Laboratory data

Experiment gives Ta (1000 K) a density of 16400 kg/m³.
Experiments find that Ni (600 K) has a density of 8780 kg/m³.
Experiment gives Ni (98.7% purity, 273 K) a density of 8850 kg/m³.
Experiments find that Y2SiO5 (C2/c, I2/a setting) has a density of 4490 kg/m³.
Experiments find that Mn2.6Ga (tetragonal, from X-ray cell, 300 K) has a density of 6480 kg/m³.
Experiment gives NiMnSb (F-43m, C1_b half-Heusler) a density of 7530 kg/m³.
Experiments find that Cu(NO3)2(H2O)3 (298 K) has a density of 2320 kg/m³.
Experiment gives Ca5(PO4)3F (P63/m, apatite) a density of 3100 kg/m³.
Experiment gives MnBi (P63/mmc, NiAs type) a density of 9040 kg/m³.
Experiments find that Pb (fcc, solid at the melting point) has a density of 11000 kg/m³.
Experiment gives Si (at STP) a density of 2330 kg/m³.
Experiments find that Nd2O3 (Ia-3, cubic) has a density of 6490 kg/m³.